Experimental results

CoPt (atomically disordered) | measured | Curie temperature 830 K